LaCu6 is a metal, with no band gap. La0.75Y0.25 has a band gap of 0 eV. It is a metal.